Co0.8Ru0.2 (Fm-3m, cF4) by measurement -> unit cell a = 3.592 Å